[measured] AlPO4 (Cmc21, AlPO4-8 (AET), framework density of microporous crystal, excluding adsorbed water): density = 1.8 g/cm³
[measured] AlF3 (R32, D0_14 type): density = 3.197 g/cm³
[measured] MoCl5 (C2/m, α): density = 2.928 g/cm³
[measured] W (polycrystal, rolled sheet, recrystallised): density = 19.26 g/cm³
[measured] MoC: density = 8.88 g/cm³
[measured] PuO2 (theoretical density, Pu-238, 773 K): density = 11.3 g/cm³
[measured] Ca2FeAl2Si3O12(OH) (P21/m, epidote, natural, about 0.93 Fe3+ per formula): density = 3.43 g/cm³
[measured] (ZrO2)0.91(Y2O3)0.09: density = 5.9385 g/cm³